Experimental results

Researchers measured AlP (grown from gallium solution) and found that its unit cell is a = 5.462 Å.
When Ti0.948Fe0.052 (Im-3m, bcc (A2)) is measured, the unit cell is a = 3.27 Å.
Researchers measured NaGaSi3O8 (high albite, 298 K) and found that its unit cell is a = 8.209 Å, b = 12.965 Å, c = 7.142 Å.
When Ca10(CrO4)6(OH)2 (P63/m, apatite) is measured, the unit cell is a = 9.66 Å.
Researchers measured (NH4)2CuCl4(H2O)2 (H4_1) and found that its unit cell is a = 7.6 Å, c = 7.98 Å.
Researchers measured LaMg2Ni9 and found that its unit cell is a = 4.924 Å, c = 23.875 Å.
When LaPt1.8Ge2.2 (P4/nmm) is measured, the unit cell is a = 4.395 Å, c = 10.05 Å.
When KSbF3NO3 (orthorhombic) is measured, the unit cell is a = 7.911 Å, b = 7.861 Å, c = 18.092 Å.
Researchers measured InFeZn5O8 (R-3m, (1,5)-type) and found that its unit cell is a = 3.288 Å, c = 57.28 Å.
Researchers measured Be0.525Ni0.475 (Pm-3m, CsCl type, Be-rich BeNi, 52.5 at.% Be) and found that its unit cell is a = 2.61 Å.
Researchers measured UO3 (powder, β) and found that its unit cell is a = 10.34 Å, b = 14.33 Å, c = 3.91 Å.
Researchers measured Mn2N (P-3m1, CdI2 type) and found that its unit cell is a = 2.834 Å, c = 4.514 Å.
When CuInSSe (chalcopyrite) is measured, the unit cell is a = 5.653 Å, c = 11.264 Å.
Researchers measured NbBr4 (powder, orthorhombic cell, Z = 8) and found that its unit cell is a = 7.179 Å, b = 12.22 Å, c = 12.85 Å.
When AgCrSnSe4 (Fd-3m, spinel) is measured, the unit cell is a = 10.97 Å.
Researchers measured SiO2 (Fd-3m, β-cristobalite, 563 K) and found that its unit cell is a = 7.16 Å.
Researchers measured Er2TeO6 (hexagonal) and found that its unit cell is a = 10.42 Å, c = 9.9 Å.
When PrN (Fm-3m, B1) is measured, the unit cell is a = 5.163 Å.
When YbTb2S4 (I-43d, Th3P4 type) is measured, the unit cell is a = 8.369 Å.
Researchers measured VF3 (R-3c, VF3 type) and found that its unit cell is a = 5.17 Å, c = 13.4 Å.
Researchers measured NiSe1.20 (P63/mmc, powder, NiAs type, 293 K) and found that its unit cell is a = 3.624 Å, c = 5.295 Å.
When NaBe(OH)Si3O7 (epididymite) is measured, the unit cell is a = 12.63 Å, b = 7.32 Å, c = 13.58 Å.
Researchers measured CaMgSi2O6 (diopside) and found that its unit cell is a = 9.746 Å, b = 8.899 Å, c = 5.25 Å.
When Na8B12O20(OH)4 is measured, the unit cell is a = 8.709 Å, b = 11.917 Å, c = 9.468 Å.